Reported measurements

FeO (Fm-3m, rocksalt, nonstoichiometric Fe1-xO) by measurement -> zone-centre TO phonon 9.6 THz
GaAs by measurement -> zone-centre TO phonon 8.1 THz
Sn (Fd-3m, α (diamond)) by measurement -> zone-centre TO phonon 5.973 THz
Si (diamond) by measurement -> zone-centre TO phonon 15.69 THz
FeO (Fm-3m, rocksalt, nonstoichiometric Fe1-xO) by measurement -> zone-centre TO phonon 8.7 THz
Sn (Fd-3m, gray) by measurement -> zone-centre TO phonon 6 THz
ZnSe (F-43m, zincblende) by measurement -> zone-centre TO phonon 6 THz
Si (Fd-3m, diamond) by measurement -> zone-centre TO phonon 15.53 THz
Ni0.7Co0.3O (rock-salt, 4.2 K) by measurement -> zone-centre TO phonon 11.8 THz
GaAs (cubic) by measurement -> zone-centre TO phonon 8.06 THz
Si (Fd-3m, diamond) by measurement -> zone-centre TO phonon 15.69 THz
Si (Fd-3m, diamond, TO and LO degenerate at zone centre, 296 K) by measurement -> zone-centre TO phonon 15.53 THz